composition	activation energy of ionic conduction (measured) [kcal/mol]
Zr0.86Mg0.14O1.86 (for O, 573 to 1073 K)	31
Zr(HPO4)2 (polycrystal, anhydrous pressed compact, internal transport, above phase transition near 200 C, for H)	8.6
RbTa2O5F (ceramic, pyrochlore-related, for Rb, 573 to 973 K)	16
SiO2 (amorphous, vitreous silica, fused silica with about 12 ppm alkali, for Na, 403 to 563 K)	35
SiO2 (amorphous, vitreous silica, fused silica with about 12 ppm alkali, Li exchanged in, for Li, 453 to 673 K)	35
LiAl11O17 (β-alumina, low-temperature region, for Li)	4.3
SiO2 (amorphous, vitreous silica, fused silica with about 0.12 wt% hydroxyl, Li exchanged in, for Li, 543 to 623 K)	35
KCu4I5 (for Cu, 535 K)	3.69
TlNb2O5F (ceramic, pyrochlore-related, for Tl, 573 to 973 K)	4.4
AgBr (extrinsic, low-temperature region, PbBr2-doped)	8.2
Li(N2H5)SO4 (for H, along c, 273 to 473 K)	12.5
Na3AlF6 (cryolite, cubic, above 880 C; Na and F ions may both contribute)	51